- ZnS (cubic): temperature slope of the gap (experimental) -0.47 meV/K
- AlP (F-43m, zincblende, 300 K): temperature slope of the gap (experimental) -0.258 meV/K
- Al2O3 (optical gap): temperature slope of the gap (experimental) -1.5 meV/K
- C (Fd-3m, diamond, indirect gap, type IIb, optical transmission, 90 to 600 K): temperature slope of the gap (experimental) -0.054 meV/K
- Ge (Fd-3m, diamond, indirect gap): temperature slope of the gap (experimental) -0.37 meV/K
- SnO2 (natural crystal, optical transmission): temperature slope of the gap (experimental) -0.6 meV/K
- SbSI (ferroelectric, below the Curie temperature, thermoabsorption): temperature slope of the gap (experimental) -2.51 meV/K
- GaAs (at Gamma): temperature slope of the gap (experimental) -0.5 meV/K
- SbSeI: temperature slope of the gap (experimental) -0.8 meV/K
- Si (Fd-3m, diamond, indirect gap): temperature slope of the gap (experimental) -0.28 meV/K
- AlSb (X minimum, assignment uncertain): temperature slope of the gap (experimental) -0.35 meV/K
- AlAs (indirect): temperature slope of the gap (experimental) -0.4 meV/K
- InP (F-43m, zincblende, 300 K): temperature slope of the gap (experimental) -0.36 meV/K
- ZnS (direct gap): temperature slope of the gap (experimental) -0.47 meV/K
- PbSe (direct gap): temperature slope of the gap (experimental) 0.51 meV/K
- BiOI (below 300 K): temperature slope of the gap (experimental) -0.56 meV/K
- ZnSe (F-43m, zinc blende, 300 K): temperature slope of the gap (experimental) -0.5 meV/K
- Hg0.724Cd0.276Te (optical absorption, 4.2 to 300 K): temperature slope of the gap (experimental) 0.234 meV/K
- GaSb (zincblende, 300 K): temperature slope of the gap (experimental) -0.37 meV/K
- GaAs0.59P0.41 (film, direct gap, n~1e17 cm-3, optical, 77 to 295 K): temperature slope of the gap (experimental) -0.364 meV/K
- TiO2 (P42/mnm, rutile, photoconductivity): temperature slope of the gap (experimental) -0.89 meV/K
- SnTe (polycrystal, p-type film, 5 to 8e20 holes per cm3, MIS tunnelling, 4.2 to 100 K): temperature slope of the gap (experimental) -0.2 meV/K
- Ag8GeS6 (α'', absorption edge): temperature slope of the gap (experimental) -0.85 meV/K
- Cu2O: temperature slope of the gap (experimental) -0.2 meV/K